Reported measurements

KCl (from polynomial fit to data, 298.15 K) by measurement -> heat capacity 50.887 J/(mol K)
Dy (mean over 0-100 C, 273 to 373 K) by measurement -> heat capacity 28.1 J/(mol K)
PbCrO4 (308 K) by measurement -> heat capacity 123 J/(mol K)
SiC (ceramic, alpha, sintered, 298 K) by measurement -> heat capacity 26.8 J/(mol K)
CaCO3 (R-3c, calcite, 293 K) by measurement -> heat capacity 83 J/(mol K)
BiTaO4 (298.15 K) by measurement -> heat capacity 119.3 J/(mol K)
Pb (fcc, 293 K) by measurement -> heat capacity 26.8 J/(mol K)
Cs2UO4 (298.15 K) by measurement -> heat capacity 152.76 J/(mol K)